According to lab measurements, Co0.103Ni0.314Fe0.583 (fcc, main ternary interdiffusion coefficient, Fe solvent-fixed frame, for Ni, 1588 K) has a diffusion coefficient of 7.1e-10 cm²/s. According to lab measurements, CoO (chemical diffusion coefficient, Li-doped x=11.8e-3, in air, for Co, 1373 K) has a diffusion coefficient of 8.2e-07 cm²/s. In the laboratory, CoFe2O4 (self-diffusion, depends on oxygen pressure, for Fe, 1403 K) shows a diffusion coefficient of 1e-11 cm²/s. According to lab measurements, Nb (polycrystal, for Zr, 2680 K) has a diffusion coefficient of 4.42e-08 cm²/s.